Measured properties

In the laboratory, Mg2Sn (Fm-3m, antifluorite) shows a melting point of 1051 K. In the laboratory, Sb2Te3 shows a melting point of 895 K. According to lab measurements, LaCl3 has a melting point of 1127 K. According to lab measurements, KHF2 (cubic) has a melting point of 511.9 K. According to lab measurements, NpF6 (triple point) has a melting point of 327.91 K. In the laboratory, NH4Fe(SO4)2(H2O)12 shows a melting point of 313 K. In the laboratory, TeF4 shows a melting point of 402.15 K. According to lab measurements, HfO2 (midpoint of reported values) has a melting point of 3117 K. In the laboratory, Tc2O7 shows a melting point of 392 K. In the laboratory, Cr2O3 shows a melting point of 2602 K. According to lab measurements, Na2CO3(H2O)10 has a melting point of 306.5 K. In the laboratory, Cu (polycrystal, 99.9% plus commercial purity, annealed) shows a melting point of 1355 K.